compound, source, Knoop hardness [GPa]
CaSO4(H2O)2 (gypsum), measured, 0.32
"C (Fd-3m, (111) face, diamond, type I, 1 kg load, along [110], 298 K)", measured, 55
Si, measured, 9.3
"BN (polycrystal, cubic)", measured, 32
Al2O3, measured, 20
"Al2O3 (ceramic, 99% alumina)", measured, 20
"SiC (ceramic, 300 g load, mixed 4H/6H, powder with 0.22 wt% O)", measured, 24
"SiC (ceramic, HK0.1, sintered, coarse-grained, 0.5-0.6% porosity)", measured, 25
"LiNbO3 ((11-20) face, long edge of indenter along [01-10], along [01-10], 298 K)", measured, 5.7
"EuB6 (polycrystal, load 980 mN)", measured, 19
"TaC (Fm-3m, NaCl structure, maximum over indenter orientations and crystal faces)", measured, 16
"C (Fd-3m, (001) face, diamond, type II, 1 kg load, along [100], 298 K)", measured, 101